Experimental results

composition, source, density [g/cm³]
SiO2 (low quartz (trigonal)), experimental, 2.651
Rb2Cr2O7 (triclinic), experimental, 3.125
"NaCa2Si3O8(OH) (pectolite, natural, Lake Nipigon, Ontario)", experimental, 2.857
(CaO)2(Al2O3)(SiO2)(H2O)8, experimental, 1.89
"MgAl2O4 (Fd-3m, spinel, 299 K)", experimental, 3.583
"Au0.698Pt0.302 (annealed, 70Au-30Pt by weight, 293 K)", experimental, 19.92
NbAl3, experimental, 4.538
Ca2Si (X-ray density), experimental, 2.12
"HoB12 (Fm-3m, powder, UB12 type, X-ray density)", experimental, 4.655
KFeS2, experimental, 2.56
"Mg0.9898In0.0102 (hexagonal, 78 K)", experimental, 1.8272
"KInSi1.32Sn0.68Se6 (monoclinic, X-ray density)", experimental, 4.179
"Yb2Zr2O7 (Fm-3m, fluorite, theoretical density from XRD lattice parameter)", experimental, 7.702
Ga2O3 (alpha), experimental, 6.44
InCl (yellow form), experimental, 4.19
U (orthorhombic), experimental, 18.9
"Pb4As6S13 (baumhauerite, printed as specific gravity)", experimental, 5.33
CoPtCl6(H2O)6 (trigonal), experimental, 2.699
"Zn3B4O9 (triclinic, crystalline)", experimental, 4.22
CsV(SO4)2(H2O)12 (293 K), experimental, 2.033
La (288 to 293 K), experimental, 6.1
"Al(OH)3 (P-3, bayerite)", experimental, 2.53
Yb5Ga2Sb6 (theoretical density from unit cell), experimental, 7.68
Pt(NH3)2Cl2 (cis), experimental, 3.738